Laboratory data

Experiments find that P2H4 has a melting point of 174.2 K.
Experiments find that RbCl has a melting point of 998 K.
Experiment gives GaSb (F-43m, zincblende) a melting point of 991 K.
Experiments find that MgO (Fm-3m, rock-salt (B1)) has a melting point of 3060 K.
Experiment gives HgIn2Te4 (defect chalcopyrite, structure assignment marked uncertain) a melting point of 980 K.
Experiment gives Be a melting point of 1561 K.
Experiments find that ZrC has a melting point of 3822 K.
Experiment gives KOH (crI) a melting point of 678 K.
Experiments find that Eu (Im-3m, bcc) has a melting point of 1090 K.
Experiment gives CrB (orthorhombic) a melting point of 2233 K.
Experiments find that CaZrO3 (film, cubic, flame-sprayed coating) has a melting point of 2614 K.
Experiment gives Yb (β) a melting point of 1097 K.
Experiments find that CdSeO3 (β, closed vessel) has a melting point of 970 K.
Experiment gives BaTi2O5 (incongruent) a melting point of 1595 K.
Experiment gives KI (Fm-3m, rocksalt) a melting point of 959 K.
Experiments find that TcF6 has a melting point of 310.55 K.
Experiments find that Na2SiO3 (orthorhombic) has a melting point of 1361 K.
Experiments find that Al2Au has a melting point of 1334 K.
Experiments find that GeTe has a melting point of 998.15 K.
Experiment gives AsF5 (triple point, 149 mm Hg) a melting point of 192.9 K.
Experiments find that EuSi2 (tetragonal crystals) has a melting point of 1773.2 K.
Experiment gives HCl (solid) a melting point of 158.8 K.
Experiment gives CaMgSi2O6 (diopside, slightly incongruent) a melting point of 1665 K.
Experiments find that P4 (molecular P4 crystal) has a melting point of 317.2 K.
Experiment gives BeCl2 (orthorhombic) a melting point of 688.15 K.
Experiment gives PbSe a melting point of 1361 K.
Experiment gives Zr a melting point of 2119 K.
Experiment gives H2 (solid, deuterium (D2)) a melting point of 18.65 K.
Experiment gives CuInS2 (I-42d, tetragonal) a melting point of 1298 K.
Experiments find that BeO (approximate value) has a melting point of 2800 K.
Experiment gives Ar (solid) a melting point of 83.78 K.
Experiments find that KH2PO4 has a melting point of 525.6 K.